Laboratory data

[experimental] Mg (room temperature or 0-100 C mean): thermal conductivity = 157 W/(m K)
[experimental] Zn (highest-purity specimen, 100 K): thermal conductivity = 130 W/(m K)
[experimental] InP (zincblende, 298 K): thermal conductivity = 68 W/(m K)
[experimental] Al2O3 (ceramic, sintered, 0% porosity, 1100 K): thermal conductivity = 7 W/(m K)
[experimental] Sc2O3 (undoped): thermal conductivity = 15.5 W/(m K)
[experimental] ZrC (298 K): thermal conductivity = 20.52 W/(m K)
[experimental] In: thermal conductivity = 78 W/(m K)
[experimental] BeAl2O4 (Pnma, alexandrite, Cr3+-doped laser crystal): thermal conductivity = 20 W/(m K)
[experimental] CaMg(CO3)2 (R-3, dolomite, at Earth-surface temperature): thermal conductivity = 5.3 W/(m K)
[experimental] UO2 (Fm-3m, CaF2 type, 1300 K): thermal conductivity = 3 W/(m K)
[experimental] P (black phosphorus, along armchair): thermal conductivity = 26 W/(m K)
[experimental] NbB2 (ceramic, hexagonal, 296 K): thermal conductivity = 16.75 W/(m K)
[experimental] AlN (ceramic, translucent, Y impurity): thermal conductivity = 170 W/(m K)
[experimental] H2O (ice, frozen): thermal conductivity = 2.22 W/(m K)
[experimental] Os (polycrystal, 373.2 K): thermal conductivity = 87 W/(m K)
[experimental] SiC (ceramic, circuit-board substrate): thermal conductivity = 270 W/(m K)
[experimental] Cu (polycrystal, metallurgical foil): thermal conductivity = 400 W/(m K)
[experimental] CoAs2.94Sb0.06 (skutterudite, lattice part): thermal conductivity = 5.7 W/(m K)
[experimental] Ga2O3 (β, along [100]): thermal conductivity = 10.9 W/(m K)
[experimental] AlN (ceramic, microwave sintered 1800 °C, 5 wt% Y2O3 sintering aid, oxygen-rich powder): thermal conductivity = 122 W/(m K)
[experimental] Cu0.706Zn0.294 (70 wt% Cu, 30 wt% Zn brass, 373 K): thermal conductivity = 128 W/(m K)
[experimental] SiC (ceramic, β cubic, CVD material, 1600 K): thermal conductivity = 34.6 W/(m K)
[experimental] AlN (ceramic, hot-pressed, annealed 1800 C for 5 h): thermal conductivity = 204 W/(m K)
[experimental] Ge (Fd-3m, diamond cubic, 100 K): thermal conductivity = 232 W/(m K)
[experimental] SiO2 (amorphous, 300 K): thermal conductivity = 1.46 W/(m K)
[experimental] Cu (hard-drawn wire): thermal conductivity = 374 W/(m K)
[experimental] Cu0.706Zn0.294 (70Cu-30Zn brass): thermal conductivity = 121 W/(m K)
[experimental] Ca0.9Bi0.1MnO3 (n-type, 1173 K): thermal conductivity = 3.5 W/(m K)
[experimental] Zn (hcp, room temperature or 0-100 C mean): thermal conductivity = 111 W/(m K)
[experimental] BeO (573 K): thermal conductivity = 120 W/(m K)
[experimental] C (Fd-3m, diamond, CVD-grown, 298 K): thermal conductivity = 2100 W/(m K)
[experimental] CsBi4Te6 (polycrystal, undoped pressed pellets, >97% dense, approximate, 298 K): thermal conductivity = 1.5 W/(m K)